[measured] Ba8Ga16Sn30 (type VIII clathrate, n-type, 100 K): thermal conductivity = 1.1 W/(m K)
[measured] Ti (150 K): thermal conductivity = 27 W/(m K)
[measured] Pt0.9Ir0.1 (composition converted from weight %, 373.15 K): thermal conductivity = 31.401 W/(m K)
[measured] Ag6In4.4Sb61Te28.6 (film, crystalline phase): thermal conductivity = 1.7 W/(m K)
[measured] Cu (crown copper, 288 K): thermal conductivity = 418.2 W/(m K)
[measured] SiC (α, hexagonal, in the basal plane): thermal conductivity = 490 W/(m K)
[measured] SiC (beta, CVD): thermal conductivity = 146 W/(m K)
[measured] Y1.8Yb0.2O3 (ceramic): thermal conductivity = 6.3 W/(m K)
[measured] Al2O3 (sapphire, heat flow at 60 degrees from crystal axis, 300 K): thermal conductivity = 46 W/(m K)
[measured] C (Fd-3m, diamond, CVD-grown wafer, 118 K): thermal conductivity = 5300 W/(m K)
[measured] SiC (ceramic, mirror-grade, density 3.05 g/cm3): thermal conductivity = 185 W/(m K)
[measured] Se (293 K): thermal conductivity = 2.5 W/(m K)
[measured] Cu (polycrystal, computed from measured diffusivity, 273 K): thermal conductivity = 402 W/(m K)
[measured] SiO2 (amorphous, film, thermal oxide, 990 nm thick, 2220 kg/m3, 300 K): thermal conductivity = 1.31 W/(m K)
[measured] FeSi2 (Cmce, polycrystal, β, Mn-doped, bulk or thin film, 298 K): thermal conductivity = 6 W/(m K)
[measured] Ca (298 K): thermal conductivity = 201 W/(m K)
[measured] Nb4AlC3 (1300 K): thermal conductivity = 20 W/(m K)
[measured] YAlO3 (along c, 202 K): thermal conductivity = 23.3 W/(m K)
[measured] Cr (323.2 K): thermal conductivity = 85.94 W/(m K)
[measured] BeO (99.5% beryllia, 298 K): thermal conductivity = 197 W/(m K)
[measured] I (provisional value, 300 K): thermal conductivity = 0.449 W/(m K)
[measured] Y2O3 (ceramic, black, 99% pure, H2-treated, 0.5-4% porosity, 1773 K): thermal conductivity = 4.5 W/(m K)
[measured] Gd3Ga5O12 (undoped): thermal conductivity = 8.2 W/(m K)
[measured] Ag9TlTe5 (rhombohedral, 298 K): thermal conductivity = 0.2 W/(m K)